formula & method & cohesive energy [kcal/mol] \\
\hline
Co (sublimation enthalpy at 25 C to monatomic gas, 298 K) & experiment & 101.5 \\
Pd (298 K) & experiment & 90 \\
Gd (hcp, heat of sublimation at 25 C, 298 K) & experiment & 95.347 \\
Lu (P63/mmc, hcp, atomization enthalpy at 298 K, 298 K) & experiment & 99 \\
Li (atomization energy of the metal) & experiment & 38.4 \\
Li (sublimation enthalpy at 25 C, 298 K) & experiment & 38.6 \\
La3S4 & experiment & 971.2 \\
CaO (298 K) & experiment & 258 \\
Rb (heat of sublimation at 298 K, from vapour pressures, 298 K) & experiment & 20.9 \\
Al (heat of sublimation, 298 K) & experiment & 74.4 \\
Ta & experiment & 186.7 \\
Ni (sublimation enthalpy at 298 K, recommended average, 298 K) & experiment & 102.67 \\